Measured properties

Q: What bulk modulus has been measured for CaMg(CO3)2 (trigonal, adiabatic, Hill average from measured single-crystal stiffnesses, 298 K)?
A: 94.8 GPa.

Task: give the experimental result for RuO2 (isothermal).
Answer: bulk modulus 270 GPa

Q: What bulk modulus has been measured for N2 (solid)?
A: 1.9 GPa.

Task: give the experimental result for CsI (polycrystal, cubic, polycrystalline average calculated from single-crystal elastic data, 293 K).
Answer: bulk modulus 13 GPa

Q: What bulk modulus has been measured for Ti3AlCN (MAX 312)?
A: 219 GPa.

Q: What bulk modulus has been measured for ZnO (zincite, adiabatic, 298 K)?
A: 143.5 GPa.

Task: give the experimental result for Fe3Al2Si3O12 (Ia-3d, almandine, isothermal, Reuss, from equation of state, 298 K).
Answer: bulk modulus 175 GPa

Q: What bulk modulus has been measured for NaF (6-coordinate)?
A: 46.4 GPa.